## Ba0.79Sr0.21Ti5O11 (ceramic, microwave frequency, hot pressed at 1050 C)
Lab-measured results
static permittivity: 42

## KTaO3 (perovskite, 298 K)
Lab-measured results
static permittivity: 239

## LiTaO3 (clamped (constant strain), along a, 298 K)
Lab-measured results
static permittivity: 38.3

## CdS (point group 6mm, along 40° from c)
Lab-measured results
static permittivity: 9.3

## CaSiO3 (ceramic, pseudo-wollastonite (α), microwave frequency)
Lab-measured results
static permittivity: 6.82

## SiO2 (amorphous, fused silica, at 60 Hz)
Lab-measured results
static permittivity: 3.8

## C (Fd-3m, diamond, at 1 MHz, 298 K)
Lab-measured results
static permittivity: 5.5

## Ba120Zn38Nb76Ga3Ta3O360 (complex perovskite, at microwave frequency)
Lab-measured results
static permittivity: 38

## Ca2Nb2O7 (monoclinic, constant strain, 33 component)
Lab-measured results
static permittivity: 45

## Sm(Co0.5Ti0.5)O3 (ceramic, orthorhombic, microwave frequency, sintered at 1360 C)
Lab-measured results
static permittivity: 26

## Ba(Zr0.2Ti0.8)O3 (ceramic, spark plasma sintered at 1100 C, annealed at 1300 C)
Lab-measured results
static permittivity: 1204

## Na0.99Ca0.01Al1.01Si2.99O8 (plagioclase, var. albite, at radio frequencies)
Lab-measured results
static permittivity: 5.45

## Pb(Zr0.52Ti0.48)O3 (along polar axis, constant stress (free))
Lab-measured results
static permittivity: 730

## Ba3MgTa2O9 (ceramic, complex perovskite, at microwave frequency, sol-gel powder route)
Lab-measured results
static permittivity: 24.3

## Mg2Al4Si5O18 (ceramic, indialite/cordierite, microwave frequency, mixed polymorphs, glass ceramic crystallised at 1300 C for 20 h)
Lab-measured results
static permittivity: 4.7

## CuCl (F-43m, zincblende, clamped)
Lab-measured results
static permittivity: 8.3